formula, source, Young's modulus [GPa]
"SiC (ceramic, α, injection molded sintered, secant modulus, not corrected for porosity, 1273 K)", experimental, 352